compound & method & formation enthalpy [kJ/mol] \\
\hline
RbClO3 (298 K) & experiment & -402.9 \\
CoO (298 K) & experiment & -240.6 \\
MgBr2(H2O)6 (monoclinic) & experiment & -2408 \\
TaFe2 & experiment & -57.8 \\
Ag2S (acanthite, 298.15 K) & experiment & -32 \\
FeAl2O4 (cubic) & experiment & -1975 \\
IrS2 (298 K) & experiment & -133 \\
Mg3Cd (P63/mmc, D019) & experiment & -22 \\